The band gap is 2.42 eV for Li2CoSnS4 and 0 eV for CeCo12B6.